Laboratory data

According to lab measurements, CoCl2(H2O)6 has a monoclinic angle β of 122 °.

According to lab measurements, FeTm4S7 (Y5S7 type) has a monoclinic angle β of 106 °.

In the laboratory, CdYb4Se7 (monoclinic) shows a monoclinic angle β of 105 °.

In the laboratory, As4S4 (high-temperature monoclinic) shows a monoclinic angle β of 102 °.

According to lab measurements, CsYP2O7 has a monoclinic angle β of 104 °.

According to lab measurements, S (δ-S7, 163 K) has a monoclinic angle β of 92 °.

In the laboratory, Ca3Si2O7 (powder, doped with 0.015 Eu2+, 298 K) shows a monoclinic angle β of 120 °.

In the laboratory, Sr2YNbO6 (rock-salt-ordered double perovskite) shows a monoclinic angle β of 90 °.

According to lab measurements, Cs4Re6S13 has a monoclinic angle β of 101 °.

In the laboratory, SrAl4O7 (300 K) shows a monoclinic angle β of 107 °.

In the laboratory, MnO(OH) (manganite) shows a monoclinic angle β of 90 °.

In the laboratory, Sn8.65Pb0.35Bi4Se15 (monoclinic) shows a monoclinic angle β of 96 °.

According to lab measurements, Pu (β (monoclinic, I2/m), high-temperature phase, above 125 C) has a monoclinic angle β of 92 °.

In the laboratory, TmRb(PO3)4 (type IV) shows a monoclinic angle β of 106 °.

According to lab measurements, Cs3BAs2 has a monoclinic angle β of 111 °.

In the laboratory, Ca5Si2O7(CO3)2 (tilleyite) shows a monoclinic angle β of 105 °.